Measured properties

[experimental] PuNi2 (Laves phase, Curie-Weiss fit over 50-300 K): Curie-Weiss temperature = -1200 K
[experimental] TbCo2B2C (along c): Curie-Weiss temperature = -29.4 K
[experimental] TmCo2Si2: Curie-Weiss temperature = -8 K
[experimental] Ba3NbFe3Si2O14 (P321, langasite, approximate): Curie-Weiss temperature = -175 K
[experimental] GdNiIn (Fe2P type): Curie-Weiss temperature = 80 K
[experimental] TmAl3: Curie-Weiss temperature = -19 K
[experimental] K2ReCl6 (measurements extending to liquid helium temperatures): Curie-Weiss temperature = -55 K
[experimental] MnSn2 (I4/mcm, CuAl2 (C16) type, fit above 325 K): Curie-Weiss temperature = 160 K
[experimental] ReF5 (from fit over 105-295 K): Curie-Weiss temperature = -580 K
[experimental] Ba4Ir3O10 (fit 100-350 K, along a): Curie-Weiss temperature = -766 K
[experimental] Rh2MnGa (B2 (disordered Heusler)): Curie-Weiss temperature = 60 K
[experimental] Eu0.996La0.004O: Curie-Weiss temperature = 133 K